formula & method & bond length [Å] \\
\hline
Y3Fe5O12 (Ia-3d, garnet, tetrahedral Fe site, for Fe-O) & experiment & 1.881 \\
Ca0.871Mg0.129CO3 (R-3c, calcite, biogenic magnesian calcite, for C-O) & experiment & 1.277 \\
Co(NH3)5(S2O3)Cl(H2O) (Pnma, shortest of three Co-N distances, for Co-N) & experiment & 1.959 \\
LiAlB2O5 (C2/c, powder, shortest of several, B1 site, for B-O) & experiment & 1.339 \\
BaCe0.9Eu0.1O2.95 (Pnma, polycrystal, orthorhombic perovskite, Pmcn, shortest Ce/Eu-O2 distance, mixed Ce/Eu site, for Ce-O) & experiment & 2.244 \\
SbCl5(SeOCl2) (shortest of four inequivalent bonds, for Se-Cl) & experiment & 2.09 \\
ThMn12 (I4/mmm, ThMn12 type, for Th-Mn) & experiment & 3.15 \\
B(OH)3 (for B-O) & experiment & 1.361 \\
Na6B18Se17 (C2/c, average, for Na-Se, 293 K) & experiment & 3.2 \\
Pt (bulk metal, for Pt-Pt) & experiment & 2.775 \\
BeSiN2 (wurtzite superstructure (oP16), for Be-N) & experiment & 1.755 \\
Rb (Im-3m, bcc, for Rb-Rb, 5 K) & experiment & 4.837 \\
ReP4 (Pbca, average of the six M-P bonds, for Re-P) & experiment & 2.402 \\
MgF2 (P42/mnm, rutile structure, four bonds to shared edges, for Mg-F) & experiment & 1.997 \\
Li (P63/mmc, α (hcp, Mg type), phase stable below 72 K, for Li-Li) & experiment & 3.1 \\
Sb2S3 (Pnma, stibnite, three-coordinate Sb, shortest, for Sb-S) & experiment & 2.502 \\
Au3Y3Sb4 (I-43d, Au3Y3Sb4 type, for Y-Au) & experiment & 3.006 \\
As2Te3 (6-coordinate As site, for As-Te) & experiment & 2.86 \\
RhSb3 (Im-3, skutterudite, shorter edge of anion ring, for Sb-Sb, 298 K) & experiment & 2.8 \\
Ra (cI2, for Ra-Ra, 298 K) & experiment & 4.459 \\
SrI2 (SrI2 type, mean over seven neighbours, for Sr-I) & experiment & 3.35 \\
KSn2(PO4)3 (R-3, NASICON type, Sn1 site, shortest, for Sn-O, 298 K) & experiment & 2.005 \\
Al2O3 (R-3c, rhombohedral, for Al-O) & experiment & 1.84 \\
SrSn(PO4)2 (C2/c, shortest of several distances, for Sr-O, 298 K) & experiment & 2.599 \\
Ag3O (anti-BiI3 type, for Ag-O) & experiment & 2.29 \\
Sr3(P3O9)2(H2O)7 (Pnma, mean over 8-coordinate Sr site, for Sr-O) & experiment & 2.63 \\
CaCO3 (R-3c, calcite, for C-O) & experiment & 1.28 \\
Ca5Si2O7(CO3)2 (mean over SiO4 tetrahedra, for Si-O) & experiment & 1.624 \\
PBH3(NH2)3 (P21/c, for P-N) & experiment & 1.653 \\
Ba1.14Mo8O16 (Mo1-O2' capping, regular cluster, for Mo-O) & experiment & 2.095 \\
Cs2Pt(CN)4F0.19 (body-centered orthorhombic, for Pt-Pt) & experiment & 2.88 \\
BeSiN2 (wurtzite superstructure (oP16), for Si-N) & experiment & 1.755 \\